{"formula": "PdSe2 (distorted pyrite type, oP12, for Se-Se)", "source": "experimental", "bond length [Å]": 2.36}
{"formula": "BAsO4 (I-4, for B-O)", "source": "experimental", "bond length [Å]": 1.44}
{"formula": "NaBr (for Na-Br, 298 K)", "source": "experimental", "bond length [Å]": 2.981}
{"formula": "Al2SiO5 (sillimanite, mean, tetrahedral Si site, for Si-O)", "source": "experimental", "bond length [Å]": 1.627}
{"formula": "Bi (for Bi-Bi, 298 K)", "source": "experimental", "bond length [Å]": 3.09}
{"formula": "SbCl5 (equatorial bonds, molecular crystal, for Sb-Cl)", "source": "experimental", "bond length [Å]": 2.29}
{"formula": "CdS (longer of two listed distances, for Cd-S)", "source": "experimental", "bond length [Å]": 2.53}
{"formula": "Al2SiO5 (kyanite, mean of six, octahedral Al(4) site, for Al-O)", "source": "experimental", "bond length [Å]": 1.897}
{"formula": "EuPt4Ge12 (Im-3, filled skutterudite, shorter edge of Ge4 ring, for Ge-Ge)", "source": "experimental", "bond length [Å]": 2.514}
{"formula": "Ag3BO3 (R32, for Ag-O)", "source": "experimental", "bond length [Å]": 2.125}
{"formula": "NH4NCS (for C-N)", "source": "experimental", "bond length [Å]": 1.15}
{"formula": "Xe (solid, given as atomic diameter in crystal, for Xe-Xe)", "source": "experimental", "bond length [Å]": 4.36}
{"formula": "Fe (Fm-3m, γ (fcc), for Fe-Fe)", "source": "experimental", "bond length [Å]": 2.585}
{"formula": "MnTiO3 (R3c, LiNbO3 type (MnTiO3 II), shorter of two sets of three, for Mn-O)", "source": "experimental", "bond length [Å]": 2.12}
{"formula": "(NH4)2TeBr6 (for Te-Br)", "source": "experimental", "bond length [Å]": 2.701}
{"formula": "TlCl (Pm-3m, CsCl type, for Tl-Cl)", "source": "experimental", "bond length [Å]": 3.33}
{"formula": "HCl (Cmc21, α, face-centred orthorhombic, deuterated (DCl), for D-Cl, 92.4 K)", "source": "experimental", "bond length [Å]": 1.25}
{"formula": "Sn (body-centred tetragonal, for Sn-Sn)", "source": "experimental", "bond length [Å]": 3.016}
{"formula": "V3B2 (for B-B)", "source": "experimental", "bond length [Å]": 1.79}
{"formula": "In2Mo6Se6 (hexagonal chain compound, mean of two in-plane distances, spread 0.01 A, for Mo-Se)", "source": "experimental", "bond length [Å]": 2.61}
{"formula": "FeSiF6(H2O)6 (water, first H, for O-H)", "source": "experimental", "bond length [Å]": 0.924}
{"formula": "N2H4 (solid, for N-N)", "source": "experimental", "bond length [Å]": 1.46}
{"formula": "ClF2AsF6 (monoclinic, terminal F in cation, for Cl-F)", "source": "experimental", "bond length [Å]": 1.541}
{"formula": "Tl0.95Ba2Nd0.5Ca0.5Cu2O6.86 (shortest, Ba-O(3), for Ba-O)", "source": "experimental", "bond length [Å]": 2.703}
{"formula": "CdCO3 (calcite type, for Cd-O)", "source": "experimental", "bond length [Å]": 2.32}
{"formula": "Li2Ge7O15 (Pbcn, shortest at Li(1) site, for Li-O)", "source": "experimental", "bond length [Å]": 1.933}
{"formula": "Ba1.14Mo8O16 (Mo1-O2 capping, regular cluster, for Mo-O)", "source": "experimental", "bond length [Å]": 2.055}
{"formula": "BaAg2SnSe4 (I222, within Ag2Se8 dimer, for Ag-Ag)", "source": "experimental", "bond length [Å]": 3.21}
{"formula": "SiO2 (α-quartz, short bond, for Si-O)", "source": "experimental", "bond length [Å]": 1.6}
{"formula": "Na3B3O4(OH)4 (shortest of five distinct B-O distances, symmetry-averaged, for B-O)", "source": "experimental", "bond length [Å]": 1.34}
{"formula": "SiF4 (I-43m, for Si-F, 128 K)", "source": "experimental", "bond length [Å]": 1.56}
{"formula": "CaMgSiO4 (monticellite, mean over SiO4 tetrahedron, for Si-O)", "source": "experimental", "bond length [Å]": 1.637}